NiAs (P63/mmc, nickeline, from specific gravity) was studied experimentally, and its density equals 7.78 g/cm³.

As measured, EuF2 (cubic) is found to have a density of 6.495 g/cm³.

Al2O3 (ceramic, cold pressed, 99.9% grade) was studied experimentally, and its density equals 3.96 g/cm³.

As measured, NbC (theoretical density) is found to have a density of 7.78 g/cm³.

Sb2S3 (stibnite, 298 K) was studied experimentally, and its density equals 4.57 g/cm³.

Na2Ca2(Al2Si3O10)3(H2O)8 (C2, mesolite, approximate) was studied experimentally, and its density equals 2.26 g/cm³.

CaZn(CO3)2 (R-3, minrecordite) was studied experimentally, and its density equals 3.44 g/cm³.

HAu(NO3)4(H2O)3 (triclinic) was studied experimentally, and its density equals 2.84 g/cm³.